When InAs (F-43m, zincblende, direct, 300 K) is measured, the optical gap is 0.36 eV.
When Ga2O3 (film, β, direct-allowed Tauc plot, polycrystalline, annealed at 1000 °C, without buffer layer on quartz glass, Tauc plot) is measured, the optical gap is 4.87 eV.
When CrI3 (absorption edge, in saturating magnetic field, optical absorption, 1.5 K) is measured, the optical gap is 1.3 eV.
When SnS (film, orthorhombic, Ag-doped, thermally evaporated) is measured, the optical gap is 1.29 eV.
When Sb2S3 (film, orthorhombic, N2 plasma treated 15 min, nanocrystalline, direct-transition plot, Tauc plot) is measured, the optical gap is 1.85 eV.
When GaP (indirect, optical absorption edge, 300 K) is measured, the optical gap is 2.24 eV.
When Si (amorphous, film, hydrogenated a-Si:H, PECVD at 100 mTorr, Tauc plot) is measured, the optical gap is 1.69 eV.
Researchers measured Ti0.995V0.005O2 (I41/amd, powder, anatase, 0.5 at% V-doped, nominal, UV-Vis diffuse reflectance) and found that its optical gap is 2.93 eV.
Researchers measured LiNbO3 (amorphous, film, laser-deposited in 0.06 mbar oxygen, target melt Li/Nb 0.94, optical absorption, 298 K) and found that its optical gap is 3.63 eV.
Researchers measured LiCuS (film, forbidden direct transition assumed, sputtered film, optical transmission and reflection) and found that its optical gap is 2.5 eV.
When Bi2Ti2O7 (Fd-3m, powder, pyrochlore, sample BT2, hydrothermal, from absorption onset wavelength, UV-vis absorption edge, 298 K) is measured, the optical gap is 2.87 eV.
Researchers measured As2S3 (amorphous, film, Tauc plot) and found that its optical gap is 2.43 eV.